Experimental results

- RuS2 (Ru 3p3/2, for Ru): core-level binding energy (lab-measured) 462.7 eV
- Zr(OH)4 (Zr 3d5/2, for Zr): core-level binding energy (lab-measured) 182.8 eV
- KI (3d5/2, for I): core-level binding energy (lab-measured) 619 eV
- Bi2WO6 (powder, orthorhombic, 1s, lowest of three fitted components, for O): core-level binding energy (lab-measured) 530.2 eV
- Co (2p3/2, for Co): core-level binding energy (lab-measured) 778.3 eV
- Gd (3d5/2, for Gd): core-level binding energy (lab-measured) 1189.6 eV
- K2TeO3 (3d5/2, for Te): core-level binding energy (lab-measured) 574.7 eV
- ZnO (2p3/2, C 1s reference 285.0 eV, for Zn): core-level binding energy (lab-measured) 1021.9 eV
- In43.40Sn4.18O52.41 (film, Sn 3d5/2, tin-doped indium oxide, Ar-sputtered surface, for Sn): core-level binding energy (lab-measured) 486.2 eV
- PtAl2 (4f7/2, for Pt): core-level binding energy (lab-measured) 72.1 eV
- MnO (O 1s, for O): core-level binding energy (lab-measured) 529.9 eV
- Fe2O3 (2p, in transfer film on steel, for Fe): core-level binding energy (lab-measured) 710.9 eV
- NiS (S 2p, for S): core-level binding energy (lab-measured) 162 eV
- NaNO3 (N 1s, for N): core-level binding energy (lab-measured) 407.3 eV
- NaI (5s, for I): core-level binding energy (lab-measured) 15.8 eV
- MoS2 (monolayer, 2p1/2, C 1s at 284.8 eV, on SiO2/Si, for S): core-level binding energy (lab-measured) 163.74 eV